- Pd (220 K): elastic constant C12 (measured) 174.15 GPa
- AlPO4 (berlinite): elastic constant C12 (measured) 9.3 GPa
- Zn (hexagonal): elastic constant C12 (measured) 36 GPa
- Mg1.86Fe0.14SiO4 (olivine, 298 K): elastic constant C12 (measured) 66.4 GPa
- KF (Fm-3m, NaCl structure, adiabatic, 298 K): elastic constant C12 (measured) 14.6 GPa
- Mg2SiO4 (forsterite, adiabatic, 298 K): elastic constant C12 (measured) 69 GPa
- Na0.71Ca0.29Al1.29Si2.71O8 (plagioclase, natural An29, finely twinned, treated as monoclinic, X=a Y=b Z=c*): elastic constant C12 (measured) 41.7 GPa
- CuZn: elastic constant C12 (measured) 109.7 GPa
- Cd (hexagonal, 298 K): elastic constant C12 (measured) 42 GPa
- PbTe (cubic): elastic constant C12 (measured) 8 GPa
- KCl (298 K): elastic constant C12 (measured) 6.8 GPa
- InAs: elastic constant C12 (measured) 48.5 GPa
- KCl (Fm-3m, NaCl structure, adiabatic, 298 K): elastic constant C12 (measured) 7 GPa
- Ge (Fd-3m, diamond, 298 K): elastic constant C12 (measured) 48.2 GPa
- Li (Im-3m, bcc, adiabatic, 298 K): elastic constant C12 (measured) 11.3 GPa
- Bi (adiabatic, 298 K): elastic constant C12 (measured) 24.88 GPa
- Pb0.71Sn0.29Te (Fm-3m, NaCl structure, 298 K): elastic constant C12 (measured) 1.4 GPa
- CaO: elastic constant C12 (measured) 62 GPa
- MgAl2O4 (spinel, 298 K): elastic constant C12 (measured) 153 GPa
- Re (hexagonal, 298 K): elastic constant C12 (measured) 273 GPa
- Ba2NaNb5O15 (orthorhombic): elastic constant C12 (measured) 104 GPa
- Mg (P63/mmc, hcp, 240 K): elastic constant C12 (measured) 25.73 GPa
- RbI (Fm-3m, rock-salt): elastic constant C12 (measured) 4.1 GPa
- Cu3Au (fcc, ordered): elastic constant C12 (measured) 138.3 GPa